{"formula": "Al2Se3 (298 K)", "source": "measured", "formation enthalpy [kcal/mol]": -135}